NiCl2(H2O)6 was studied experimentally, and its unit cell equals b = 7.076 Å, c = 6.625 Å.
BN (F-43m, zinc blende, high-pressure form) was studied experimentally, and its unit cell equals a = 3.615 Å.
VS4 (patronite) was studied experimentally, and its unit cell equals a = 6.78 Å, b = 10.42 Å, c = 12.11 Å.
Cu2HgI4 (α, disordered zincblende type) was studied experimentally, and its unit cell equals a = 6.115 Å.
As measured, NH4NO3 (P4bm, II, tetragonal, form stable 84-125 C) is found to have a unit cell of a = 5.75 Å.
U3Bi4 (I-43d, Th3P4 type) was studied experimentally, and its unit cell equals a = 9.368 Å.
As measured, KZnF3 (perovskite, cubic or pseudocubic cell) is found to have a unit cell of a = 4.06 Å.
Ta2N (B8_1) was studied experimentally, and its unit cell equals a = 3.048 Å, c = 4.918 Å.
As measured, TaCo2 (P63/mmc, C36) is found to have a unit cell of a = 4.73 Å, c = 15.42 Å.
Sn3Pb6Sb3FeS16 (potosiite, pseudo-hexagonal subcell, triclinic) was studied experimentally, and its unit cell equals a = 6.253 Å.
As measured, Ba2NaNb5O15 (orthorhombic) is found to have a unit cell of a = 17.609 Å, b = 17.609 Å.
As measured, Sn (powder, tetragonal, 298 K) is found to have a unit cell of a = 5.832 Å, c = 3.182 Å.
LiF (rock salt) was studied experimentally, and its unit cell equals a = 4.025 Å.
W2N (fcc) was studied experimentally, and its unit cell equals a = 4.118 Å.
As measured, La0.6Sr0.4MnO3 (R-3c, rhombohedral perovskite) is found to have a unit cell of a = 5.5 Å, c = 13.357 Å.
As measured, UNSe (P4/nmm, PbFCl type) is found to have a unit cell of a = 3.837 Å, c = 6.944 Å.
As measured, ScAsO4 (I41/amd, zircon) is found to have a unit cell of a = 6.71 Å, c = 6.113 Å.
As measured, Ho7CoI12 (R-3, powder) is found to have a unit cell of a = 15.452 Å, c = 10.407 Å.
As measured, H2O (P63/mmc, ice Ih, 273 K) is found to have a unit cell of a = 4.52 Å, c = 7.36 Å.
SmIn3S6 (orthorhombic) was studied experimentally, and its unit cell equals a = 3.95 Å, b = 11.73 Å, c = 21.2 Å.
As measured, Fe1.7Ge (P63/mmc, NiAs type) is found to have a unit cell of a = 4.017 Å, c = 5.005 Å.
As measured, Bi2Nd0.5Ca2.5Cu2O8 (ceramic, 2212, sintered in air, oxygen content not determined) is found to have a unit cell of a = 5.407 Å, b = 5.407 Å, c = 29.85 Å.
Mn3O(SeO3)3 (powder, 298 K) was studied experimentally, and its unit cell equals a = 15.484 Å, b = 6.665 Å, c = 9.703 Å.
As measured, Cu3Pd (tP4) is found to have a unit cell of a = 3.701 Å.